Values from experiment

- UO2: melting point (experimental) 2783 °C
- CrS (hexagonal): melting point (experimental) 1550 °C
- Pb (rounded to nearest 10 C): melting point (experimental) 330 °C
- MoS2 (under 1 atm S2 gas): melting point (experimental) 1750 °C
- HfO2 (approximate): melting point (experimental) 2900 °C
- AlCl3 (under pressure, sublimes at 1 atm): melting point (experimental) 190 °C
- La2Zr2O7 (nominal composition, may be nonstoichiometric): melting point (experimental) 2300 °C
- AlCl3 (at 2.5 atm, sublimes at 1 atm): melting point (experimental) 190 °C